Reported measurements

Rb (solid at melting point, 312.1 K) was studied experimentally, and its resistivity equals 13.7 μΩ cm.
Ti (P63/mmc, polycrystal, hcp, approximate, 295 K) was studied experimentally, and its resistivity equals 43 μΩ cm.